Measured properties

Researchers measured Pb0.88La0.12Zr0.4Ti0.6O3 (ceramic) and found that its ferroelectric Curie temperature is 145 °C. Researchers measured BiFeO3 (perovskite) and found that its ferroelectric Curie temperature is 820 °C.